## Pd ((111) face, desorption energy, zero coverage, for CO)
Measured results
heat of adsorption: 32 kcal/mol

## Ta (film, initial heat, dissociative adsorption, for CO, 300 K)
Measured results
heat of adsorption: 135 kcal/mol